Experimental results

- Na0.88Mo6O17 (powder): unit cell (experimental) a = 9.56 Å, b = 5.53 Å, c = 12.98 Å
- (NH4)2MnCl6 (Fm-3m, K2PtCl6 type): unit cell (experimental) a = 9.8 Å
- CsLi0.5Sc1.5F6 (Fd-3m, RbNiCrF6 type): unit cell (experimental) a = 10.54 Å
- CoF2 (P42/mnm, rutile type): unit cell (experimental) a = 4.7 Å, c = 3.2 Å
- K3Lu(OB(OH)2)2(HOPO3)2 (trigonal): unit cell (experimental) a = 5.67 Å, c = 36.69 Å
- Ne (Fm-3m, fcc, isotope Ne-22): unit cell (experimental) a = 4.46 Å
- Rh2Al9 (D8d): unit cell (experimental) a = 8.72 Å, b = 6.43 Å, c = 6.35 Å
- Sm1.32Pb1.68Ge1.67Se7 (hexagonal): unit cell (experimental) c = 6.62 Å
- NdCo10Fe2B6 (R-3m, SrNi12B6 type): unit cell (experimental) a = 9.51 Å, c = 7.48 Å
- Ba(In0.5U0.5)O2.75 (perovskite, (NH4)3FeF6 type): unit cell (experimental) a = 8.55 Å
- Ba(PO3)2 (β): unit cell (experimental) a = 4.51 Å, b = 13.44 Å, c = 8.36 Å
- (XeF)(Sb2F11): unit cell (experimental) a = 8.07 Å, b = 9.55 Å, c = 7.33 Å
- GdAl4 (UAl4 type): unit cell (experimental) a = 4.44 Å, b = 6.32 Å, c = 13.74 Å
- NbN (cubic, 298 K): unit cell (experimental) a = 4.39 Å
- Al2.25Si0.75O4.875 (mullite (3:2)): unit cell (experimental) a = 7.54 Å, b = 7.67 Å
- V7S8 (P3221, eliopoulosite, natural, about 6% Ni, Fe, Co, Mo for V): unit cell (experimental) a = 6.69 Å, c = 17.4 Å
- TmFe11TiC (I4/mmm, ThMn12 type): unit cell (experimental) a = 8.55 Å, c = 4.78 Å
- Ag5Te3 (P6/mmm, stützite): unit cell (experimental) a = 13.38 Å, c = 8.45 Å
- Cr23C6 (cubic, reaction layer in SiC/Cr diffusion bond): unit cell (experimental) a = 10.62 Å
- Bi2Sr2CaCu2O8: unit cell (experimental) a = 5.41 Å, c = 30.79 Å
- Na1.2V3O8: unit cell (experimental) a = 7.33 Å, b = 3.61 Å, c = 12.14 Å
- EuGdCuTe3 (Pnma): unit cell (experimental) a = 11.38 Å, b = 4.34 Å, c = 14.35 Å
- UBe12.8B0.2 (as cast): unit cell (experimental) a = 10.24 Å
- K4B10H4O19 (298 K): unit cell (experimental) a = 18.08 Å, b = 6.86 Å, c = 13.27 Å